Measured properties

Researchers measured Lu2O2S and found that its density is 8.9 g/cm³.
When TiF4 (powder, 283 K) is measured, the density is 2.84 g/cm³.